{"formula": "Ca3Si2O10H6 (afwillite, Si(1)-O(8), for Si-O)", "source": "measured", "bond length [Å]": 1.57}
{"formula": "CuRh2S4 (Fd-3m, cuprorhodsite, tetrahedral site, for Cu-S)", "source": "measured", "bond length [Å]": 2.272}
{"formula": "ZnMn3O7(H2O)3 (R-3, chalcophanite, average over coordination shell, for Zn-O)", "source": "measured", "bond length [Å]": 2.104}
{"formula": "Kr (Fm-3m, fcc, for Kr-Kr, 4 K)", "source": "measured", "bond length [Å]": 4}